Experimental results

Fe (at 550 nm) by measurement -> refractive index 2.6
AlP0.4Sb0.6 (at 1300 nm) by measurement -> refractive index 3.1
NiSeO3(H2O)2 (P21/c, at 589 nm, ahlfeldite, greatest principal value) by measurement -> refractive index 1.8
FePO4(H2O)2 (at 589 nm, strengite, greatest principal value) by measurement -> refractive index 1.7